Experimental results

When YTaO4 (powder, M' (monoclinic), Eu-activated phosphor, Li2SO4 flux) is measured, the monoclinic angle β is 96.45 °.

Researchers measured Ni3(AsO4)2 (xanthiosite) and found that its monoclinic angle β is 92.98 °.

When Nb2O5 (monoclinic) is measured, the monoclinic angle β is 115.69 °.

When Li3HfS3 is measured, the monoclinic angle β is 100 °.

When Bi2O3 (α (bismite), 298 K) is measured, the monoclinic angle β is 90 °.

When Al9Fe2Si2 (monoclinic, pseudo-tetragonal) is measured, the monoclinic angle β is 91 °.

When ReCl5 (monoclinic) is measured, the monoclinic angle β is 109.03 °.

Researchers measured NaAl2(AlSi3O10)(OH)2 (paragonite-2M1) and found that its monoclinic angle β is 94.35 °.

When Ba5(H2O)32Zn5SnSe4(SnSe4)4 (monoclinic) is measured, the monoclinic angle β is 106.59 °.

Researchers measured Cs4SnO4 and found that its monoclinic angle β is 111.79 °.

Researchers measured Li2TeO3 (monoclinic) and found that its monoclinic angle β is 95.4 °.

Researchers measured Li4B2O5 (β, 153 K) and found that its monoclinic angle β is 93.562 °.

Researchers measured Rb2MoO4 (powder, I, monoclinic) and found that its monoclinic angle β is 115.64 °.

When K2In2As3 (monoclinic, 298 K) is measured, the monoclinic angle β is 90.3 °.

When Ba5Si8O21 (monoclinic) is measured, the monoclinic angle β is 98.1 °.

Researchers measured Na2Fe2Ti6O16 (freudenbergite) and found that its monoclinic angle β is 107.1 °.